Experimental results

- Ni0.6176Cu0.3261Si0.0563 (fcc, modified Curie-Weiss fit with Pauli term, for Ni): effective paramagnetic moment (measured) 0.921 μB
- URu2Si2 (I4/mmm, ThCr2Si2 type, for U, along c): effective paramagnetic moment (measured) 3.51 μB
- CsAgAlF6 (for Ag): effective paramagnetic moment (measured) 1.3 μB
- NdMn6Ge6 (for Mn): effective paramagnetic moment (measured) 3.16 μB
- MgAl0.1Mn1.9O4 (tetragonal spinel, for Mn): effective paramagnetic moment (measured) 5.08 μB
- EuBr2 (for Eu, 90 to 292 K): effective paramagnetic moment (measured) 7.95 μB
- Tm3Al2 (for Tm): effective paramagnetic moment (measured) 7.8 μB
- NiCl2(H2O)6 (from Curie-Weiss law, for Ni): effective paramagnetic moment (measured) 3.11 μB
- Ho0.5Pr0.5Al2 (average over both rare earths): effective paramagnetic moment (measured) 7.98 μB
- NiF2 (for Ni, 293 K): effective paramagnetic moment (measured) 2.85 μB
- Cu0.2Mg0.8Al2O4 (Fd-3m, spinel, quenched from 1173 K, for Cu): effective paramagnetic moment (measured) 2.34 μB
- FeAl2O4 (spinel, for Fe): effective paramagnetic moment (measured) 5.32 μB
- LaMn0.05Ni0.95O3 (average per Mn or Ni atom): effective paramagnetic moment (measured) 2.07 μB
- Ce2(SO4)3(H2O)8 (for Ce): effective paramagnetic moment (measured) 2.46 μB
- TbCu2In (Fm-3m, L2_1 (Heusler), for Tb): effective paramagnetic moment (measured) 9.7 μB
- IrO2 (Curie-Weiss fit with very large negative Weiss temperature, for Ir, 300 to 700 K): effective paramagnetic moment (measured) 2.8 μB